- Cs2KFe(CN)6 (P21/n setting, 85 K): monoclinic angle β (measured) 90 °
- Na2HPO4 (nahpoite): monoclinic angle β (measured) 116 °
- CdLu4S7 (monoclinic): monoclinic angle β (measured) 105 °
- MgFe(OH)(SO4)2(H2O)7 (botryogen): monoclinic angle β (measured) 100 °